K4Cr(CN)6(H2O)2 (low-spin, for Cr, 300 K) | measured | effective paramagnetic moment 3.4 μB
Eu2O3 (temperature-dependent effective moment at T, not Curie-Weiss fit, for Eu, 293 K) | measured | effective paramagnetic moment 3.34 μB